Experimental results

As measured, W20O58 (long-term heating in vacuo) is found to have a monoclinic angle β of 85 °.
As measured, Ca2B5O9Cl(H2O) (hilgardite-4M) is found to have a monoclinic angle β of 90 °.
As measured, Ca2Cu2Si3O10(H2O)2 (kinoite) is found to have a monoclinic angle β of 96 °.
As measured, Tl5.8As15.4S26 (imhofite) is found to have a monoclinic angle β of 108 °.
Cd3(PO4)2 (β') was studied experimentally, and its monoclinic angle β equals 121 °.
As measured, NaCaAlF6(H2O) (pachnolite) is found to have a monoclinic angle β of 90 °.
CuEr3.33Pb1.5S7 (monoclinic) was studied experimentally, and its monoclinic angle β equals 105 °.
Fe5C2 (χ (Hägg carbide), monoclinic) was studied experimentally, and its monoclinic angle β equals 98 °.
As measured, Nb2O5 (M, β-monoclinic) is found to have a monoclinic angle β of 120 °.
OsAsS (arsenopyrite type, 298 K) was studied experimentally, and its monoclinic angle β equals 112 °.
CsGa(H1.5AsO4)2(H2AsO4) (monoclinic) was studied experimentally, and its monoclinic angle β equals 93 °.
As measured, NH4Fe0.53V0.47BP2O8(OH) (monoclinic) is found to have a monoclinic angle β of 102 °.
Mg3(PO4)2 (farringtonite) was studied experimentally, and its monoclinic angle β equals 94 °.
Cr4Ge3Se12 (monoclinic) was studied experimentally, and its monoclinic angle β equals 98 °.
FeCr2Te4 (monoclinic, NiAs-related) was studied experimentally, and its monoclinic angle β equals 92 °.
As measured, Co4Cs7Se8 (Cs7Fe4Te8 type) is found to have a monoclinic angle β of 118 °.